NaNO2 (orthorhombic, eps33, unclamped, along axis 3) | lab-measured | static permittivity 5
NaI (Fm-3m, NaCl structure, 200 K) | lab-measured | static permittivity 7.05